Laboratory data

Q: What Young's modulus has been measured for AlN (ceramic, solid-phase sintered)?
A: 300 GPa.

Task: give the experimental result for MgO (293 K).
Answer: Young's modulus 284 GPa

Task: give the experimental result for Fe78B10Si12 (amorphous).
Answer: Young's modulus 120 GPa

Task: give the experimental result for Al2O3 (commercial synthetic fibre).
Answer: Young's modulus 380 GPa